Reported measurements

As measured, Ba2NaNb5O15 (orthorhombic, clamped (constant strain), along a, 296 K) is found to have a static permittivity of 222.